Values from experiment

## Nb3Al (Pm-3n, A15, unirradiated)
Measured results
superconducting temperature: 19 K

## W48Ru32P20 (amorphous, liquid-quenched metallic glass)
Measured results
superconducting temperature: 4.3 K

## Al5Nb14Ti45V5Zr31 (Im-3m, bcc)
Measured results
superconducting temperature: 5 K

## MgB2 (bulk)
Measured results
superconducting temperature: 39 K